Laboratory data

According to lab measurements, Au (fcc) has a vacancy migration energy of 0.85 eV.
According to lab measurements, PbF2 (Fm-3m, β, for F) has a vacancy migration energy of 0.23 eV.
According to lab measurements, NaCl (Fm-3m, NaCl structure, enthalpy, for Na) has a vacancy migration energy of 0.66 eV.
According to lab measurements, LiFePO4 (Si-doped, approximate, for Li, along b) has a vacancy migration energy of 0.7 eV.
In the laboratory, Ge shows a vacancy migration energy of 0.4 eV.
According to lab measurements, NaCl (doped crystals, extrinsic range, for Na) has a vacancy migration energy of 0.74 eV.
In the laboratory, C (Fd-3m, diamond, neutral vacancy, for C) shows a vacancy migration energy of 2.3 eV.
In the laboratory, Cu (monovacancy, proton-irradiated, 57Co-doped, from first-order kinetics) shows a vacancy migration energy of 0.75 eV.
In the laboratory, KCl (for K, 673 to 973 K) shows a vacancy migration energy of 0.84 eV.
According to lab measurements, Al2O3 (R-3c, sapphire, for O, in the basal plane) has a vacancy migration energy of 2.5 eV.
According to lab measurements, KBr (doped material, for K) has a vacancy migration energy of 0.667 eV.
In the laboratory, Cu (approximate, from loop growth rate under irradiation in thick foils) shows a vacancy migration energy of 0.7 eV.
In the laboratory, NaF (cation vacancy, for Na) shows a vacancy migration energy of 0.97 eV.
In the laboratory, KCl (for K) shows a vacancy migration energy of 0.731 eV.
In the laboratory, Si (doubly positive vacancy) shows a vacancy migration energy of 0.32 eV.
According to lab measurements, Au (effective migration energy, quenched, 99.9999% pure) has a vacancy migration energy of 0.86 eV.
In the laboratory, Pt (Fm-3m, fcc, diffusion activation energy minus positron vacancy formation energy) shows a vacancy migration energy of 1.37 eV.
According to lab measurements, KF (Fm-3m, rock salt, for K) has a vacancy migration energy of 1 eV.
In the laboratory, NiO (for Ni) shows a vacancy migration energy of 1.5 eV.
In the laboratory, NaI (analysis excluding strongly curved region near melting, for I) shows a vacancy migration energy of 0.75 eV.
According to lab measurements, Cu (Fm-3m, fcc) has a vacancy migration energy of 0.72 eV.
In the laboratory, CsI (cation vacancy motion enthalpy, for Cs) shows a vacancy migration energy of 0.6 eV.
In the laboratory, LiF (cation vacancy, for Li) shows a vacancy migration energy of 0.73 eV.
According to lab measurements, CsI (for Cs) has a vacancy migration energy of 0.58 eV.